Measured properties

DyAl (DyAl type) | experimental | unit cell a = 5.8 Å, b = 11.44 Å, c = 5.62 Å
TiAl0.3Si1.7 (ZrSi2 type) | experimental | unit cell a = 3.59 Å, b = 13.52 Å, c = 3.59 Å
Ca8La2P6O26 (apatite) | experimental | unit cell a = 9.48 Å, c = 6.95 Å
Ni0.53Fe2.43O4 (Fd-3m, spinel) | experimental | unit cell a = 8.357 Å
LiGaGe2Se6 (orthorhombic) | experimental | unit cell a = 12.586 Å, b = 23.746 Å, c = 7.13 Å
TiRh (monoclinic) | experimental | unit cell a = 2.96 Å, b = 2.86 Å, c = 3.41 Å
Li2SnO3 (monoclinic) | experimental | unit cell a = 5.29 Å, b = 9.19 Å
Ni10P3Sn5 (Ni10P3Sn5 type, triclinic, annealed at 700 °C, in Ni-P-Sn multiphase sample) | experimental | unit cell b = 8.423 Å